## CaBe(PO4)(OH) (hydroxylherderite)
Measured results
unit cell: a = 9.789 Å, b = 7.661 Å, c = 4.804 Å

## CuZn (Pm-3m, CsCl type)
Measured results
unit cell: a = 2.945 Å

## Nd4(GeS4)3 (hexagonal)
Measured results
unit cell: a = 19.24 Å, c = 7.98 Å

## Ca10(PO4)6(OH)2 (hydroxyapatite)
Measured results
unit cell: a = 9.417 Å

## Tb2(OH)4SO4(H2O)2 (powder)
Measured results
unit cell: a = 16.599 Å, b = 3.705 Å, c = 6.232 Å

## KMnF3 (tetragonal, pseudocubic perovskite subcell, 175 K)
Measured results
unit cell: a = 4.177 Å, c = 4.187 Å

## Co2Nb (Fd-3m, Cu2Mg type (C15))
Measured results
unit cell: a = 6.74 Å

## ErCu2Si2 (I4/mmm, powder, ThCr2Si2 type, 300 K)
Measured results
unit cell: a = 3.937 Å, c = 9.981 Å

## KMn8O16 (I4/m, tetragonal cryptomelane, synthetic, ideal formula, 298 K)
Measured results
unit cell: a = 9.866 Å, c = 2.872 Å

## Cu2SiS3 (hexagonal, wurtzite-like, high-temperature phase, stable above 1030 K)
Measured results
unit cell: a = 3.684 Å, c = 6.004 Å

## Cu2Sb (P4/nmm, Cu2Sb type)
Measured results
unit cell: a = 4 Å, c = 6.1 Å

## Mg0.955Co0.045O (Fm-3m, powder, rock salt (MgO type), high-surface-area powder, outgassed at 700 C in vacuo)
Measured results
unit cell: a = 4.214 Å

## MnFe2F8(H2O)2 (Fe3F8(H2O)2 type)
Measured results
unit cell: a = 7.602 Å, b = 7.519 Å, c = 7.465 Å

## K2PbCo(NO2)6
Measured results
unit cell: a = 10.4 Å

## ZnAl2Se4 (chalcopyrite type)
Measured results
unit cell: a = 5.5 Å

## Cu3SbS3 (low skinnerite (γ), low-temperature phase, below -9 C)
Measured results
unit cell: a = 7.88 Å, b = 10.22 Å, c = 6.62 Å

## ZrSi2 (C49)
Measured results
unit cell: a = 3.73 Å, b = 14.72 Å, c = 3.67 Å

## Zn3As2 (P42/nmc, D5_9 type)
Measured results
unit cell: a = 8.34 Å, c = 11.78 Å

## YBa2Cu3O6.6 (film, c-axis film on YSZ, vacuum annealed, oxygen content estimated from XRD)
Measured results
unit cell: c = 11.73 Å

## GaN (F-43m, film, zinc-blende, epitaxially grown)
Measured results
unit cell: a = 4.49 Å

## Ho2O3 (cubic)
Measured results
unit cell: a = 10.6 Å

## PuAg3 (hexagonal)
Measured results
unit cell: a = 12.73 Å, c = 9.402 Å

## NH4Al(SO4)2(H2O)12 (cubic alum, 288 K)
Measured results
unit cell: a = 12.24 Å

## HgIn2Se4 (I-4, defect chalcopyrite, 298 K)
Measured results
unit cell: a = 5.764 Å, c = 11.8 Å

## Pr5Ni6In11 (Pr5Ni6In11 type)
Measured results
unit cell: a = 14.579 Å, b = 14.579 Å, c = 4.4 Å

## Na2MnPO4F (monoclinic)
Measured results
unit cell: a = 13.69 Å, b = 5.303 Å, c = 13.708 Å

## CsAlSiO4 (powder, ABW type, Pc21n setting)
Measured results
unit cell: a = 9.44 Å, b = 5.437 Å, c = 8.896 Å

## TiMg2O4 (Fd-3m, inverse spinel)
Measured results
unit cell: a = 8.445 Å

## SiAl4O2N4 (15R)
Measured results
unit cell: a = 3.014 Å, c = 41.73 Å

## Be2C (film, cubic)
Measured results
unit cell: a = 4.33 Å

## Te3Cl2 (P21/n setting)
Measured results
unit cell: a = 10.136 Å, b = 8.635 Å, c = 7.039 Å

## Mn0.88Ni0.12S (Fm-3m, α, quenched from 1150 C)
Measured results
unit cell: a = 5.2 Å